Reported measurements

By experiment, one obtains for Rh (Fm-3m, fcc) a melting point of 2240 K.